Laboratory data

- Zr2O(PO4)2 (ceramic, β, along b): linear thermal expansion coefficient (experimental) -2.04 10⁻⁶/K
- GeO2 (six-coordinated Ge): linear thermal expansion coefficient (experimental) 3.62 10⁻⁶/K
- Zr (α, 100 K): linear thermal expansion coefficient (experimental) 4 10⁻⁶/K
- NbSi2 (hexagonal): linear thermal expansion coefficient (experimental) 11.7 10⁻⁶/K
- BaBi2B2O7 (polycrystal, crystallised from stoichiometric glass, 293 to 573 K): linear thermal expansion coefficient (experimental) 9.6 10⁻⁶/K
- SiC (ceramic, hot pressed): linear thermal expansion coefficient (experimental) 4.8 10⁻⁶/K
- Cu0.58Ni0.42 (273 to 573 K): linear thermal expansion coefficient (experimental) 16.03 10⁻⁶/K
- Tl (P63/mmc, hcp (α), mean over directions, 313 K): linear thermal expansion coefficient (experimental) 30.2 10⁻⁶/K